Laboratory data

By experiment, one obtains for Cu28.46Zn11.30Mg1.78Sn11.14S11.46Se35.87 (film, direct, EDS composition, annealed at 500 C, optical absorption Tauc plot) an optical gap of 1.04 eV.
Measurements on ZnO (P63mc, film, wurtzite, direct, nanorod film, UV-visible absorption) yield an optical gap of 3.2 eV.
Measurements on Ga2Te3 (α, 300 K) yield an optical gap of 1.0 eV.
By experiment, one obtains for ZnO (P63mc, film, wurtzite, doped with 3 wt.% Co, direct, absorbance Tauc plot) an optical gap of 3.3 eV.
Measurements on Cu2ZnSnS1.4Se2.6 (film, kesterite, nominal formula, Cu-poor film, S/(S+Se) from EDS, external quantum efficiency) yield an optical gap of 1.16 eV.
Measurements on CuInGeSe4 (298 K) yield an optical gap of 1.26 eV.
By experiment, one obtains for Si0.964H0.036 (film, E04 (energy where absorption is 10^4 cm-1), hydrogenated microcrystalline film, grains about 6 nm, optical transmission, 298 K) an optical gap of 2.1 eV.
By experiment, one obtains for TiO2 (I41/amd, anatase, approximate) an optical gap of 3.2 eV.